Values from experiment

compound	monoclinic angle β (measured) [°]
Mg2B2O5 (L, monoclinic)	104.2